Laboratory data

Researchers measured SiC (P63mc, film, 2e+14 carriers per cm³, 4H, n-type epitaxial layer, along M-L) and found that its electron mass is 0.33 m_e.
Researchers measured AlSb (F-43m, zincblende, n-type, Te-doped, longitudinal, 300 K) and found that its electron mass is 1.5 m_e.
Researchers measured Pb0.83Sn0.17Te (Fm-3m, NaCl structure, L-point valley, band-edge mass, longitudinal) and found that its electron mass is 0.14 m_e.
Researchers measured GaP (longitudinal) and found that its electron mass is 2.2 m_e.
When GaN0.00095As0.99905 (film, undoped epilayer, free-to-bound transitions, 30 K) is measured, the electron mass is 0.13 m_e.
When SiC (mean value) is measured, the electron mass is 0.6 m_e.
When GaAs (conduction band minimum, Γ valley) is measured, the electron mass is 0.067 m_e.
When InP (conduction band minimum at k=0) is measured, the electron mass is 0.077 m_e.
When InAs (bulk) is measured, the electron mass is 0.023 m_e.
When SiC (P63mc, film, 6H, n-type epitaxial layer, along c) is measured, the electron mass is 2 m_e.
Researchers measured GaAs (F-43m, zinc blende, 0 K) and found that its electron mass is 0.067 m_e.
Researchers measured CdTe and found that its electron mass is 0.086 m_e.